Q: What linear thermal expansion coefficient has been measured for BN (hexagonal, along c)?
A: 41.5 10⁻⁶/K.

Q: What linear thermal expansion coefficient has been measured for Cu (mean linear, 273 to 373 K)?
A: 17 10⁻⁶/K.